{"formula": "B4C (ceramic, hot pressed, bulk density)", "source": "measured", "density [kg/m³]": 2510}
{"formula": "Zn(OH)2 (Imm2, β, 293 K)", "source": "measured", "density [kg/m³]": 3354}
{"formula": "H2O (P63/mmc, ice Ih, 113 K)", "source": "measured", "density [kg/m³]": 931.9}
{"formula": "NH3 (solid, solid at triple point, 195.49 K)", "source": "measured", "density [kg/m³]": 816.8}
{"formula": "Na2SO4 (373 K)", "source": "measured", "density [kg/m³]": 2700}
{"formula": "K (bcc, 293 K)", "source": "measured", "density [kg/m³]": 855}
{"formula": "Pa (polycrystal, 1000 K)", "source": "measured", "density [kg/m³]": 15050}
{"formula": "Ni (cubic m3m)", "source": "measured", "density [kg/m³]": 8905}
{"formula": "Ti", "source": "measured", "density [kg/m³]": 4508}
{"formula": "Am (dhcp)", "source": "measured", "density [kg/m³]": 13610}
{"formula": "Ag", "source": "measured", "density [kg/m³]": 10600}
{"formula": "CdSe (hexagonal 6mm)", "source": "measured", "density [kg/m³]": 5684}
{"formula": "Al2O3 (corundum)", "source": "measured", "density [kg/m³]": 4005}
{"formula": "Cr7C3", "source": "measured", "density [kg/m³]": 6992}
{"formula": "MoC (hexagonal)", "source": "measured", "density [kg/m³]": 9150}
{"formula": "Si (150 K)", "source": "measured", "density [kg/m³]": 2330}
{"formula": "Rh (100 K)", "source": "measured", "density [kg/m³]": 12480}
{"formula": "Al2SiO5 (Pnnm, andalusite)", "source": "measured", "density [kg/m³]": 3145}
{"formula": "Pb (100 K)", "source": "measured", "density [kg/m³]": 11520}
{"formula": "(NH4)2HPO4 (293 K)", "source": "measured", "density [kg/m³]": 1619}
{"formula": "Fe2O3 (hematite (α))", "source": "measured", "density [kg/m³]": 5300}
{"formula": "Ce (γ, 298 K)", "source": "measured", "density [kg/m³]": 6773}
{"formula": "Nb (100 K)", "source": "measured", "density [kg/m³]": 8600}
{"formula": "Nd (α, dhcp, 298 K)", "source": "measured", "density [kg/m³]": 7007}